{"formula": "MgCO3 (R-3c, magnesite, specific gravity, calculated from cell)", "source": "measured", "density [g/cm³]": 3.009}
{"formula": "CdSO4(H2O)2.67", "source": "measured", "density [g/cm³]": 3.09}
{"formula": "CdSb (Pbca, orthorhombic)", "source": "measured", "density [g/cm³]": 6.98}
{"formula": "ZnGa2Se4 (defect chalcopyrite, structure type marked uncertain)", "source": "measured", "density [g/cm³]": 5.21}
{"formula": "BaTaS3 (P63/mmc, hexagonal, BaVS3 type)", "source": "measured", "density [g/cm³]": 5.8}
{"formula": "Hg3Te2O (cubic)", "source": "measured", "density [g/cm³]": 8.7}
{"formula": "Cu2Te (P6/mmm, hexagonal, calculated density)", "source": "measured", "density [g/cm³]": 7.41}
{"formula": "Ag0.943Au0.057 (90Ag-10Au by weight)", "source": "measured", "density [g/cm³]": 11.03}
{"formula": "Pd (native palladium, cubic, specific gravity of mineral)", "source": "measured", "density [g/cm³]": 11.9}
{"formula": "ThP2O7 (Pna21, powder, β, orthorhombic)", "source": "measured", "density [g/cm³]": 5.03}
{"formula": "Ca(B(OH)4)2(H2O)2 (hexahydroborite)", "source": "measured", "density [g/cm³]": 1.88}
{"formula": "SrCO3 (strontianite)", "source": "measured", "density [g/cm³]": 3.75}
{"formula": "NH4Cl (solid, specific gravity)", "source": "measured", "density [g/cm³]": 1.5}
{"formula": "Ti (α (hcp), 293 K)", "source": "measured", "density [g/cm³]": 4.54}
{"formula": "Mg2Al4O6SiO4 (sapphirine)", "source": "measured", "density [g/cm³]": 3.49}
{"formula": "Ni5.46GeSe2 (tetragonal, calculated from X-ray cell, 298 K)", "source": "measured", "density [g/cm³]": 7.73}
{"formula": "Y3Al5O12 (Ce- or Pr-doped)", "source": "measured", "density [g/cm³]": 4.6}
{"formula": "Cu2CdSnS4 (I-42m, stannite, 300 K)", "source": "measured", "density [g/cm³]": 4.778}
{"formula": "LiNO2(H2O)0.5", "source": "measured", "density [g/cm³]": 1.62}
{"formula": "SrCO3 (strontianite, aragonite type, mineral, printed as specific gravity)", "source": "measured", "density [g/cm³]": 3.75}
{"formula": "Mg1.28Fe0.72SiO4 (Pnma, olivine, natural mineral, specific gravity)", "source": "measured", "density [g/cm³]": 3.69}
{"formula": "Al2O3 (sapphire, 293 K)", "source": "measured", "density [g/cm³]": 3.98}
{"formula": "MnO2", "source": "measured", "density [g/cm³]": 5.08}
{"formula": "Al2O3 (R-3c, ceramic, α (corundum), 99.9% pure)", "source": "measured", "density [g/cm³]": 3.99}